Experimental results

Cd (4d5/2, for Cd) by measurement -> core-level binding energy 11 eV
Sc (2p1/2, relative to vacuum level (work function added), for Sc) by measurement -> core-level binding energy 407.08 eV
AlF1.4(OH)1.6(H2O)1 (powder, pyrochlore, F 1s, charge reference C 1s 285 eV, for F) by measurement -> core-level binding energy 686.5 eV
(ZrO2)92(Y2O3)7.8(Tb4O7)0.2 (Fm-3m, cubic (c-ZrO2), 1s, lower-energy of two peaks, annealed at 1500 C in H2/Ar, for O) by measurement -> core-level binding energy 529.9 eV
U (5d3/2, relative to Fermi level, for U) by measurement -> core-level binding energy 105 eV
La2O3 (1s, C 1s set at 284.9 eV, for O) by measurement -> core-level binding energy 528.8 eV
Pr (3d5/2, for Pr) by measurement -> core-level binding energy 931 eV
NdBa0.5Sr0.5Co1.8Cu0.2O5 (P4/mmm, tetragonal double perovskite, 2p3/2, Co3+ component, oxygen content 5+delta, for Co) by measurement -> core-level binding energy 778.3 eV
Er (4s1/2, for Er) by measurement -> core-level binding energy 453 eV
Au (4f5/2, for Au) by measurement -> core-level binding energy 87.7 eV
Co30Cr20Ni20Mo20Ti10 (film, 2p3/2, C 1s set to 284.6 eV, for Co) by measurement -> core-level binding energy 778.42 eV
SrF2 (powder, 3d3/2, Ce,Eu-doped nanophosphor, for Sr) by measurement -> core-level binding energy 135.3 eV
Cu (2s, relative to Fermi level, for Cu) by measurement -> core-level binding energy 1096.7 eV
WO2 (4f7/2, for W) by measurement -> core-level binding energy 32.7 eV
Mn2O3 (3p, for Mn) by measurement -> core-level binding energy 48.3 eV
Al (2p, for Al) by measurement -> core-level binding energy 72.85 eV